Reported measurements

[measured] CrAs (Pnma, polycrystal, MnP type, incommensurate double helix): magnetic order = antiferromagnetic
[measured] Fe2O3 (hematite, weak parasitic ferromagnetism from spin canting above the Morin transition): magnetic order = antiferromagnetic
[measured] MoF3 (distorted ReO3 type, G type): magnetic order = antiferromagnetic
[measured] (V0.96Cr0.04)2O3 (semiconducting low-temperature phase): magnetic order = antiferromagnetic